Laboratory data

Pu2C3 (body-centred cubic) | experimental | linear thermal expansion coefficient 14.8 10⁻⁶/K